formula, source, density [g/cm³]
AuCu (tetra-auricupride), measured, 15
"Pb9Sb22S42 (P63, zinkenite, calculated from cell and formula)", measured, 5.3
Zr (293 K), measured, 6.5
"GeSe5 (amorphous, 293 K)", measured, 4.4